Experimental results

As measured, VB2 (probably sintered sample, 298 K) is found to have a resistivity of 22.7 μΩ cm. As measured, Nb2SnC (300 K) is found to have a resistivity of 58 μΩ cm. As measured, Os (electrical conductivity, 273 K) is found to have a resistivity of 9.09 μΩ cm. As measured, Au0.684Pd0.316 (80 wt% Au, 273 K) is found to have a resistivity of 12.75 μΩ cm. Au0.265Pd0.735 (400 K) was studied experimentally, and its resistivity equals 27.95 μΩ cm. K (273.2 K) was studied experimentally, and its resistivity equals 6.49 μΩ cm. As measured, Cu0.706Zn0.294 (α (fcc), 70-30 brass by weight, annealed, 293 K) is found to have a resistivity of 6.2 μΩ cm. As measured, Cu0.9254Au0.0746 (400 K) is found to have a resistivity of 5.99 μΩ cm.